Values from experiment

- KMg3AlSi3O10(OH)2 (phlogopite, natural crystal, monoclinic treated as hexagonal, 298 K): elastic constant C44 (experimental) 6.5 GPa
- ZnO (P63mc, film, wurtzite, film on Si substrate): elastic constant C44 (experimental) 44 GPa
- Ag3SbS3 (R3c, pyrargyrite): elastic constant C44 (experimental) 12 GPa
- Ni (adiabatic, 293 K): elastic constant C44 (experimental) 123 GPa
- LiC6 (stage 1): elastic constant C44 (experimental) 17 GPa
- Fe0.94Si0.06 (cubic, 298 K): elastic constant C44 (experimental) 122 GPa
- Au (adiabatic, 298 K): elastic constant C44 (experimental) 42 GPa
- Mo (Im-3m, bcc, adiabatic, 298 K): elastic constant C44 (experimental) 107 GPa
- NaF (Fm-3m, NaCl type, 298 K): elastic constant C44 (experimental) 28 GPa
- NaF (Fm-3m, NaCl type, 300 K): elastic constant C44 (experimental) 28 GPa
- Mg (298 K): elastic constant C44 (experimental) 16 GPa
- GaN (P63mc, film, wurtzite, 298 K): elastic constant C44 (experimental) 109 GPa
- Nb (cubic, 298 K): elastic constant C44 (experimental) 29 GPa
- Mo (Im-3m, bcc, adiabatic, 300 K): elastic constant C44 (experimental) 109 GPa
- Au (isothermal, 293 K): elastic constant C44 (experimental) 42 GPa
- KCl (303 K): elastic constant C44 (experimental) 5.9 GPa